Laboratory data

- W (in vacuum, 2030 K): mean surface energy (experimental) 2.9 J/m²
- AlOOH (boehmite): mean surface energy (experimental) 0.5 J/m²
- Au (solid, in helium, 1303 K): mean surface energy (experimental) 1.4 J/m²
- Cu: mean surface energy (experimental) 1.73 J/m²
- Al (453 K): mean surface energy (experimental) 1.14 J/m²
- Pt (crystal-vapor surface): mean surface energy (experimental) 3 J/m²
- TiC (polycrystal): mean surface energy (experimental) 1.19 J/m²
- Fe (in equilibrium with own vapor, 1673 K): mean surface energy (experimental) 2.15 J/m²
- W (polycrystal): mean surface energy (experimental) 2.65 J/m²
- Fe (generally measured just below the melting point): mean surface energy (experimental) 2.1 J/m²
- Al2O3 (rounded value, high temperature, 2123 K): mean surface energy (experimental) 0.9 J/m²
- W (at melting point): mean surface energy (experimental) 2.65 J/m²
- Au (generally measured just below the melting point): mean surface energy (experimental) 1.4 J/m²
- MgO (powder, approximate surface enthalpy from heat of dissolution of powder): mean surface energy (experimental) 1 J/m²
- Cu (1123 K): mean surface energy (experimental) 1.64 J/m²
- Cr (at the melting point): mean surface energy (experimental) 2.3 J/m²